Measured properties

## InSb (298 K)
Measured results
formation enthalpy: -8.2 kcal/mol

## MgBr2 (CdI2 type, 298 K)
Measured results
formation enthalpy: -124 kcal/mol

## Ce3Al (298 K)
Measured results
formation enthalpy: -22 kcal/mol

## CrF2 (298 K)
Measured results
formation enthalpy: -186 kcal/mol

## UO2F2 (305 K)
Measured results
formation enthalpy: -391 kcal/mol

## Y(OH)3
Measured results
formation enthalpy: -338 kcal/mol

## Sb4O5Cl2
Measured results
formation enthalpy: -350 kcal/mol

## Mg3Si4O10(OH)2 (talc, 298 K)
Measured results
formation enthalpy: -1410 kcal/mol